{"formula": "Co0.67Gd0.33 (cubic, approximate)", "source": "measured", "Curie temperature [°C]": 160}